PrNi5
Gap: 0 eV

ScNi2B2C
Gap: 0 eV